Reported measurements

By experiment, one obtains for (NH4)2HgNi(NO2)6 a unit cell of a = 10.48 Å.
By experiment, one obtains for Na3Sc2(PO4)3 (monoclinic) a unit cell of a = 16.1 Å, b = 9.11 Å.
Measurements on Mg0.8Cd0.2Fe1.9Sm0.1O4 (Fd-3m, ceramic, spinel, sintered with 2.5 wt% Bi2O3 aid) yield a unit cell of a = 8.5 Å.
Measurements on TiSi2 (C49) yield a unit cell of a = 3.62 Å, b = 13.76 Å, c = 3.6 Å.
Measurements on RhSb3 (Im-3, CoAs3 type) yield a unit cell of a = 9.23 Å.
By experiment, one obtains for Ba3NaSi2B6O13(OH)7 (garrelsite) a unit cell of a = 13.43 Å, b = 8.45 Å, c = 14.61 Å.
Measurements on La2SnS5 (orthorhombic) yield a unit cell of c = 3.99 Å.
Measurements on Nd3AlC0.9 (Pm-3m, perovskite) yield a unit cell of a = 4.96 Å.
By experiment, one obtains for Rh3S4 (kingstonite, monoclinic) a unit cell of a = 10.46 Å, b = 10.75 Å, c = 6.26 Å.
By experiment, one obtains for YBa2Cu3O7 (nominal O7) a unit cell of b = 3.88 Å.
By experiment, one obtains for Cu(OH)IO3 (salesite) a unit cell of a = 4.78 Å, b = 10.77 Å, c = 6.7 Å.
By experiment, one obtains for Hf (hexagonal) a unit cell of a = 3.2 Å, c = 5.06 Å.